The band gap is 0 eV for Zr3Sn and 0 eV for PdSn2.